Measured properties

compound, source, static permittivity
"LiNbO3 (high frequency, clamped, along c)", measured, 28
"BeO (ceramic, substrate ceramic)", measured, 6.9
"Ba4Nd8.4Bi0.9333Ti18O54 (ceramic, at microwave frequency)", measured, 84.1
"NaCl (at about 10 MHz, constant stress, 293 K)", measured, 5.895
Zn1.2Ti0.16Zr0.04Fe1.6O4 (α), measured, 40
"Ba0.5Sr0.5TiO3 (ceramic, at 100 MHz, 298 K)", measured, 1994
"Al2O3 (R-3c, ceramic, corundum, at 1 MHz, 99.5 wt% alumina, commercial substrate)", measured, 10.6
PbO, measured, 14
"Ba3Zn0.6Co0.4Nb2O9 (ceramic, microwave)", measured, 36
ZnS (low frequency), measured, 8.4
"Al2O3 (α, at 1 MHz)", measured, 9.6
"Ca4.36Zn0.64Nb2TiO12 (ceramic, at microwave frequencies)", measured, 43
"BaTiO3 (ceramic, dry-route powder, sintered at 1350 C, density 5.84 g/cm3, 293 K)", measured, 2000
"Gd2O3 (Ia-3, bixbyite)", measured, 11.4
"Sm2Ba0.1Sr0.9ZnO5 (ceramic, microwave frequency)", measured, 24.5
"BaTi0.7Ga0.15Nb0.15O3 (ceramic, at 2.4 GHz)", measured, 275